Reported measurements

| formula | spin-orbit splitting of the valence band [meV], measured |
|---|---|
| GaN (film, cubic (β), on MgO) | 17 |
| GaN (F-43m, film, zincblende, 10 K) | 20 |
| CuGaSe2 | 232 |
| Si (cubic) | 44 |
| Si (Fd-3m, diamond) | 42.65 |
| ZnO (P63mc, wurtzite, 4.2 K) | 16 |
| ZnO (hexagonal, spin-orbit parameter, separate from crystal-field splitting) | -3.5 |
| GaSb (F-43m, zincblende, 10 K) | 756 |
| CuI (F-43m, zincblende, 4 K) | 640 |
| CuGaS2 | -17 |
| Si | 43 |
| AlN (P63mc, film, wurtzite, from analysis of excitonic transition energies) | 14 |